Experiment gives SiO2 (at 589 nm, coesite, least principal value) a refractive index of 1.6.
Experiment gives MgF2 (film, thin vacuum-evaporated film) a refractive index of 1.4.